Experimental results

formula & method & melting point [°C] \\
\hline
Be3N2 (Ia-3, anti-Mn2O3 type, with simultaneous slow decomposition) & experiment & 2200 \\
Zr (Im-3m, β, bcc) & experiment & 1860 \\
HgSb4S8 (livingstonite, congruent) & experiment & 451 \\
Ca5(PO4)3F & experiment & 1700 \\
Ca2Al2SiO7 (gehlenite) & experiment & 1590 \\
RuO4 & experiment & 25 \\
KBr2I & experiment & 58 \\
Pt0.949Ir0.051 & experiment & 1780 \\
Tm2O3 (cubic) & experiment & 2390 \\
Ca & experiment & 841 \\
CuNdPbS3 (incongruent) & experiment & 1000 \\
TiN (cubic (fcc)) & experiment & 2930 \\
U2AlCo3 (P63/mmc, MgZn2 type, incongruent, peritectic) & experiment & 990 \\
Tl2GeSe4 (incongruent) & experiment & 324 \\
HSiBr3 & experiment & -73 \\
S (monoclinic) & experiment & 119 \\